Experimental results

As measured, CaO (Fm-3m, rock salt, Hill average of single-crystal constants, 298 K) is found to have a transverse speed of sound of 4.932 km/s.

Al2O3 (sapphire, average over crystal directions) was studied experimentally, and its transverse speed of sound equals 6.24 km/s.

MgAl2O4 (Fd-3m, spinel, Hill average from single-crystal elastic constants, 298 K) was studied experimentally, and its transverse speed of sound equals 5.504 km/s.

As measured, TiO2 (P42/mnm, rutile, polarised along [1-10], along [110], 293 K) is found to have a transverse speed of sound of 3.3 km/s.

As measured, Al (orientation average, 298 K) is found to have a transverse speed of sound of 3.04 km/s.

Mg2SiO4 (forsterite, displacement along [-101], along [101]) was studied experimentally, and its transverse speed of sound equals 5.617 km/s.

Nb0.68Ti0.32 (annealed 1300 C, 4.2 K) was studied experimentally, and its transverse speed of sound equals 2.11 km/s.

YAlO3 (polycrystal, perovskite structure) was studied experimentally, and its transverse speed of sound equals 4.57 km/s.

As measured, Hg2Cl2 (body-centered tetragonal, slowest transverse mode, along [110], 298 K) is found to have a transverse speed of sound of 0.347 km/s.

As measured, CdGeO3 (polycrystal, garnet, sample density 6.50 g/cm3) is found to have a transverse speed of sound of 2.95 km/s.

SiO2 (amorphous) was studied experimentally, and its transverse speed of sound equals 3.66 km/s.

Fe2SiO4 (isotropic average, from elastic constants, 700 K) was studied experimentally, and its transverse speed of sound equals 3.3 km/s.